Experimental results

Fe2TiO5 (powder, monoclinic, most probable of distribution, prepared at 750 °C for 120 h in chlorine, for Fe, 298 K) by measurement -> hyperfine field 32.4 T
Fe3Si (Fm-3m, D03, 8c site, 4 Fe and 4 Si nearest neighbours, bulk, approximate, for Fe) by measurement -> hyperfine field 20 T